Laboratory data

| composition | bond length [Å], measured |
|---|---|
| BaBiO3 (perovskite, mean, octahedral Bi1 (Bi3+) site, for Bi-O) | 2.28 |
| AgGaS2 (I-42d, chalcopyrite, for Ag-S) | 2.56 |
| Cs(HSO4)(H2SO4) (mean, unprotonated O, H2SO4 tetrahedra, for S-O) | 1.419 |
| Mg2SiO4 (Pnma, forsterite, mean of SiO4 tetrahedron, for Si-O) | 1.63 |